Experimental results

LuScO3 (Ia-3, cubic sesquioxide, undoped) by measurement -> thermal conductivity 3.9 W/(m K)
Al2O3 (R-3c, α, 100 K) by measurement -> thermal conductivity 400 W/(m K)
BeO (ceramic, α, ~99% pure, 673 K) by measurement -> thermal conductivity 59 W/(m K)
Si3N4 (ceramic, hot pressed, 293 K) by measurement -> thermal conductivity 32 W/(m K)
Al2O3 (R-3c, ceramic, corundum, 99.5 wt% alumina, commercial substrate) by measurement -> thermal conductivity 29 W/(m K)
Ag0.96Pd0.04 (273 K) by measurement -> thermal conductivity 232 W/(m K)
LiYF4 (along a) by measurement -> thermal conductivity 5.8 W/(m K)
Nb0.2Ta0.8 (4.2 K) by measurement -> thermal conductivity 4 W/(m K)
ZrBe13 (polycrystal, 922 K) by measurement -> thermal conductivity 40 W/(m K)
Zn (298 K) by measurement -> thermal conductivity 121 W/(m K)
ZrO2 (temperature) by measurement -> thermal conductivity 1.7 W/(m K)
AlN (ceramic, hot-pressed, 2% porosity) by measurement -> thermal conductivity 150 W/(m K)
Al2O3 (ceramic, nominal 99.5% purity) by measurement -> thermal conductivity 30 W/(m K)
CaF2 (undoped) by measurement -> thermal conductivity 10 W/(m K)
Al2O3 (ceramic, 2% porosity, 100 K) by measurement -> thermal conductivity 133 W/(m K)
C (polycrystal, graphite, corrected to zero porosity, 873 K) by measurement -> thermal conductivity 92 W/(m K)